Reported measurements

- MnO2 (P42/mnm, rutile, helical spin arrangement along c): magnetic order (measured) antiferromagnetic
- LuCrO3 (perovskite): magnetic order (measured) antiferromagnetic
- Fe7S8 (monoclinic 4C pyrrhotite): magnetic order (measured) ferrimagnetic
- Mn (low temperature): magnetic order (measured) antiferromagnetic
- LiFePO4 (olivine, collinear): magnetic order (measured) antiferromagnetic
- Fe2O3 (hematite, below Morin transition; weakly ferromagnetic by canting above): magnetic order (measured) antiferromagnetic
- USbS (P4/nmm, ZrSiS type): magnetic order (measured) ferromagnetic
- SmCo3NiB: magnetic order (measured) ferromagnetic
- DyCd (Pm-3m, CsCl type, sample with excess rare earth): magnetic order (measured) ferromagnetic
- ThCu3Mn4O12 (Im-3, distorted perovskite, NaMn7O12 type): magnetic order (measured) ferrimagnetic
- TbRhGe (Pnma, TiNiSi type): magnetic order (measured) antiferromagnetic
- ZnCr2O4 (inferred from negative Curie-Weiss temperature): magnetic order (measured) antiferromagnetic
- NpOs2 (Fd-3m, MgCu2 type): magnetic order (measured) ferromagnetic
- Ga0.875Mn0.125As (film): magnetic order (measured) ferromagnetic
- LaFeO3 (Pnma, with weak ferromagnetic moment): magnetic order (measured) antiferromagnetic
- Y1.1Gd1.3Yb0.6Al0.6Ga0.1Fe4.3O12 (Ia-3d, garnet): magnetic order (measured) ferrimagnetic